As measured, Ta (273 K) is found to have a thermal conductivity of 54.661 W/(m K).
CaF2 (Fm-3m, fluorite, 311 K) was studied experimentally, and its thermal conductivity equals 9.17 W/(m K).
SiO2 (quartz, in the basal plane, 273 K) was studied experimentally, and its thermal conductivity equals 7.24 W/(m K).
BaSO4 (barite, along a, 298 K) was studied experimentally, and its thermal conductivity equals 1.8 W/(m K).
Na2SO4(H2O)10 was studied experimentally, and its thermal conductivity equals 0.544 W/(m K).
UO2 (nonporous, 673 K) was studied experimentally, and its thermal conductivity equals 5.78 W/(m K).
AlN (P63mc, wurtzite, 1000 K) was studied experimentally, and its thermal conductivity equals 50 W/(m K).
UO2 (ceramic, approximate, 1273 K) was studied experimentally, and its thermal conductivity equals 3.4 W/(m K).
Ca3Al2Si3O12 (grossularite, 298 K) was studied experimentally, and its thermal conductivity equals 5.46 W/(m K).
As measured, W (973 K) is found to have a thermal conductivity of 122 W/(m K).
As measured, Cu0.686Zn0.314 (194 K) is found to have a thermal conductivity of 92 W/(m K).
V (1500 K) was studied experimentally, and its thermal conductivity equals 44.6 W/(m K).